Laboratory data

formula	static permittivity (lab-measured)
BaTiO3 (film, sol-gel film 580 nm thick)	1000
KCl (sylvite, natural mineral)	4.7
Co2O3 (spinel type)	9.6
BaSe	10.7
PbZr0.55Ti0.45O3 (film, 1.2 um thick film on Pt(111)/Ti/SiO2/Si)	1150
GdScO3 (along a)	23
PbZrO3	200
CaCO3 (aragonite, field along vibration direction of middle refractive index, middle principal value)	9.8
LaAlO3 (ceramic, 96% dense, at 8 GHz, 300 K)	21
ZnO (along c, 298 K)	8.2
La0.5Sr0.5Al0.5Ti0.5O3 (ceramic, at microwave frequency, 0.25 wt% B2O3 sintering aid)	34.5
Si3N4 (amorphous, film, approximate, nominal composition SiNx)	7.5
LiGaO2 (mm2, constant strain, along a)	7
NaNO3 (at 166 kHz)	6.85
Ba4.3167Sm9.4556Ti17AlO54 (ceramic, at microwave frequency)	70.2
SiC (4H, along c, 298 K)	10.32